Reported measurements

- Ge (double acceptor, doubly charged A2-, for Co): defect level below the conduction band (measured) 0.31 eV
- Si (acceptor, substitutional, for Ag): defect level below the conduction band (measured) 0.54 eV
- Ge (donor, optical ionization energy, for As, 4.2 K): defect level below the conduction band (measured) 0.014 eV
- GaP (acceptor, V3+/V2+, n-type, for V): defect level below the conduction band (measured) 0.58 eV